{"formula": "CdS (high S pressure, via neutral S interstitials, for S)", "source": "lab-measured", "activation energy of diffusion [eV]": 2.1}